Reported measurements

Measurements on Fe0.746Mn0.254 (polycrystal, ε, relative to α-Fe at 298 K, for Fe, 298 K) yield an isomer shift of -0.13 mm/s.

Measurements on KIO3 (129I, relative to ZnTe, for I, 80 K) yield an isomer shift of 1.56 mm/s.

By experiment, one obtains for CsSb4F13 (relative to InSb, for Sb) an isomer shift of -5.9 mm/s.

Measurements on Sr2FeMoO6 (polycrystal, tetragonal double perovskite, against metallic iron; third component, partly disordered, annealed 1100 C, for Fe, 10 K) yield an isomer shift of 0.52 mm/s.

By experiment, one obtains for Si (dilute Au impurity in host (197Pt-doped), relative to Au metal, for Au, 4.2 K) an isomer shift of 3.3 mm/s.

Measurements on USn3 (powder, against BaSnO3 at room temperature, for Sn, 78 K) yield an isomer shift of 2.45 mm/s.

By experiment, one obtains for Na2Fe(CN)5NO(H2O)2 (relative to alpha-Fe; sign converted from source to absorber convention, for Fe, 298 K) an isomer shift of -0.257 mm/s.

By experiment, one obtains for FeAsS (arsenopyrite, relative to metallic iron, for Fe, 300 K) an isomer shift of 0.25 mm/s.

By experiment, one obtains for Fe2O3 (γ, against Fe metal; B site, for Fe, 300 K) an isomer shift of 0.4 mm/s.

Measurements on Gd(Fe0.83Al0.17)12 (I4/mmm, ThMn12 type, relative to alpha-Fe; subspectrum I, assigned to 8i site, annealed, for Fe, 298 K) yield an isomer shift of 0.05 mm/s.

By experiment, one obtains for Pt (relative to Ta metal; 181Ta from W in Pt host, for Ta) an isomer shift of 2.71 mm/s.

Measurements on TeO2 (vs 125I/Cu source, for Te, 80 K) yield an isomer shift of 0.78 mm/s.

By experiment, one obtains for Fe0.33V2O5 (against Fe metal, for Fe, 300 K) an isomer shift of 0.225 mm/s.

Measurements on Fe3O4 (magnetite, against alpha-Fe; stoichiometric, 491 kOe sextet, for Fe, 298 K) yield an isomer shift of 0.34 mm/s.

By experiment, one obtains for SnO (film, α, relative to BaSnO3; SnO component of film annealed at 200 C, 3.0% oxygen, for Sn, 295 K) an isomer shift of 2.7 mm/s.

Measurements on Fe0.803Mn0.197 (polycrystal, γ, relative to α-Fe at 298 K, for Fe, 298 K) yield an isomer shift of -0.09 mm/s.